composition, source, unit cell
"InN (P63mc, wurtzite, 298 K)", lab-measured, a = 3.55 Å
Sm (α), lab-measured, "a = 3.62 Å, c = 26.25 Å"
"Na2CsC60 (fcc, sample No. 1 of same nominal composition)", lab-measured, a = 14.13 Å
Cs (bcc), lab-measured, a = 6.05 Å
GdCr3S6 (orthorhombic), lab-measured, a = 12.88 Å
Na2Ge2S5 (orthorhombic), lab-measured, c = 10.48 Å
"CuV2S4 (Fd-3m, spinel)", lab-measured, a = 9.82 Å
ZnO, lab-measured, "a = 3.25 Å, c = 5.21 Å"